YNi4B (below 12 K, calorimetric) | measured | Debye temperature 458 K
Ni (calorimetric) | measured | Debye temperature 456 K
VSi2 (calorimetric) | measured | Debye temperature 660 K
Sm3Ga5O12 (Ia-3d, garnet, cubic, Hill average of single-crystal constants, elastic, 293 K) | measured | Debye temperature 510.5 K